Measured properties

HgO (red, 298 K) was studied experimentally, and its heat capacity equals 46 J/(mol K).

As measured, Rb (from tabulated Cp(T) polynomial fit, 298 K) is found to have a heat capacity of 31 J/(mol K).

Tb (298 K) was studied experimentally, and its heat capacity equals 29 J/(mol K).

NaVO3 (298 K) was studied experimentally, and its heat capacity equals 98 J/(mol K).

As measured, CaSO4(H2O)0.5 (bassanite, 298 K) is found to have a heat capacity of 119 J/(mol K).

ZnS (cubic, 298 K) was studied experimentally, and its heat capacity equals 47 J/(mol K).

As measured, Ag (mean over the range, 273 to 373 K) is found to have a heat capacity of 24 J/(mol K).

As measured, Ag (approximate) is found to have a heat capacity of 27 J/(mol K).

U (Cmcm, α, 298.15 K) was studied experimentally, and its heat capacity equals 28 J/(mol K).

CuO (298 K) was studied experimentally, and its heat capacity equals 44 J/(mol K).

MgCl2 (298 K) was studied experimentally, and its heat capacity equals 72 J/(mol K).

K (bcc, 293 K) was studied experimentally, and its heat capacity equals 29 J/(mol K).

As measured, PbO (red, 298 K) is found to have a heat capacity of 46 J/(mol K).

Cd (273 to 373 K) was studied experimentally, and its heat capacity equals 26 J/(mol K).

As measured, K2S2O8 (298 K) is found to have a heat capacity of 213 J/(mol K).

Sb2S3 was studied experimentally, and its heat capacity equals 120 J/(mol K).

As measured, Ti (hcp, 298 K) is found to have a heat capacity of 26 J/(mol K).

ZnF2 (P42/mnm, rutile, 296 K) was studied experimentally, and its heat capacity equals 66 J/(mol K).

Fe2(SO4)3 (298 K) was studied experimentally, and its heat capacity equals 265 J/(mol K).

PbO (red, 298.15 K) was studied experimentally, and its heat capacity equals 46 J/(mol K).

As measured, Pb is found to have a heat capacity of 26 J/(mol K).

TiO2 (P42/mnm, rutile, 298 K) was studied experimentally, and its heat capacity equals 54 J/(mol K).

As measured, MnO2 (298.15 K) is found to have a heat capacity of 57 J/(mol K).

B4C (298 K) was studied experimentally, and its heat capacity equals 53 J/(mol K).

As measured, Ir (mean over the temperature range, 291 to 373 K) is found to have a heat capacity of 26 J/(mol K).

As measured, Fe (α, bulk, constant pressure, 300 K) is found to have a heat capacity of 25 J/(mol K).

As measured, Cu0.706Zn0.294 (70 wt% Cu, 30 wt% Zn brass, 293 K) is found to have a heat capacity of 25 J/(mol K).

As measured, Sb2O3 (298 K) is found to have a heat capacity of 101 J/(mol K).

Ca2P2O7 (298 K) was studied experimentally, and its heat capacity equals 188 J/(mol K).

Ho (hexagonal, 298 K) was studied experimentally, and its heat capacity equals 27 J/(mol K).

CoCl2 (298 K) was studied experimentally, and its heat capacity equals 79 J/(mol K).

Fe (298 K) was studied experimentally, and its heat capacity equals 25 J/(mol K).